Reported measurements

(NH4)3CrF6 was studied experimentally, and its unit cell equals a = 9.01 Å.
TbAl2 (Fd-3m, Cu2Mg type) was studied experimentally, and its unit cell equals a = 7.867 Å.
KMgF3 (Pm-3m, cubic perovskite type (E21)) was studied experimentally, and its unit cell equals a = 4.01 Å.
As measured, Bi2Sr2Ca2Cu3O10 (orthorhombic, 2223) is found to have a unit cell of c = 37 Å.
ZrH (γ (fct)) was studied experimentally, and its unit cell equals a = 4.595 Å, c = 4.969 Å.
As measured, Ca2NaHSi3O9 (pectolite, triclinic, natural mineral) is found to have a unit cell of a = 7.988 Å, b = 7.04 Å, c = 7.025 Å.
As measured, Li3Sb (P63/mmc, D0_18) is found to have a unit cell of a = 4.708 Å, c = 8.326 Å.
As measured, Ga2Se3 (F-43m, sphalerite) is found to have a unit cell of a = 5.422 Å.
As measured, Ba(Gd0.5Nb0.5)O3 (Fm-3m, (NH4)3FeF6 type ordered perovskite) is found to have a unit cell of a = 8.496 Å.
K3Li2Nb5O15 (K2O:Li2O:Nb2O5 = 32:24:44 mol%) was studied experimentally, and its unit cell equals a = 12.542 Å, c = 4.033 Å.
As measured, Fe53Cr47 (P42/mnm, sigma) is found to have a unit cell of a = 8.791 Å.
As measured, Nd2Si3O3N4 (P-421m) is found to have a unit cell of a = 7.75 Å, c = 5.034 Å.